Measured properties

formula & method & quadrupole splitting [mm/s] \\
\hline
FeAs2 (loellingite, for Fe, 80 K) & experiment & 1.73 \\
OsP2 (188Os 155.02 keV line, as eQVzz/4 with asymmetry factor, for Os) & experiment & 2.93 \\
Fe0.958C0.042 (martensite, Fe nearest neighbour to octahedral C, for Fe, 298 K) & experiment & 0.13 \\
Ti0.85Fe0.15O2 (P42/mnm, powder, rutile, Fe2+ doublet, mechanically alloyed TiO2 + Fe2O3, for Fe, 298 K) & experiment & 2.21 \\